compound	superconducting temperature (measured) [K]
Zr (α, hcp)	0.55
Hg (solid, isotopically enriched, mean atomic mass 199.7)	4.161
Nb3Sn	18.45
Sr2RuO4 (ideal bulk value)	1.5
YBa1.6La0.4Cu3O7.05 (oxygen excess 0.05)	52
YBa2Cu4O8 (ceramic, 124 phase, resistive onset)	76.5
BiNb3 (Pm-3n, A15, listed as high pressure and temperature (preparation))	3.05
Nb0.167Mo0.167Re0.167Ru0.167Ir0.167Pt0.167 (P63/mmc, hcp)	2.84
Ti0.315Ta0.685 (polycrystal, β, homogenized and cold-worked)	8.28
Cu3.2Mo6S8 (Chevrel)	6.4
YbBa2Cu3O7 (orthorhombic, oxygen content 7-x)	89.3
La1.8Ca0.2CuO4 (I4/mmm, K2NiF4 type, onset)	18.2
Ir (bulk, at one atmosphere)	0.1
BSr2Ca4Cu5O13 (B-1245, highest reported, ideal formula)	85
Nb0.6Os0.4 (P42/mnm, D8_b (sigma, FeCr type))	1.89
Re24Ti5 (I-43m, A12)	6.6
Nb3In (Pm-3n, A15)	9
Hg0.9S0.1Ba2CuO4.2 (polycrystal, Hg-1201, onset, broad transition, as-prepared, nominal composition, excess oxygen undetermined)	41
FeSe0.97 (P4/nmm, PbO-type tetragonal)	8
YBa2Cu3O7 (film, c-axis film on 15 nm CeO2 buffered YSZ)	90.5
Zn	0.857
LaFeAsO0.9F0.1 (polycrystal, Fe/Ti-sheathed powder-in-tube wire)	24.6
NbS2 (2H, approximate)	6
YBa2Cu3O7 (slightly oxygen deficient, O7-delta)	90